composition, source, standard entropy [J/(mol K)]
"Fe3O4 (magnetite, 298 K)", experimental, 145
Mg(OH)2 (298 K), experimental, 63.14
Ba (298.15 K), experimental, 62.76
"MgSiO3 (orthoenstatite, 298.15 K)", experimental, 65.5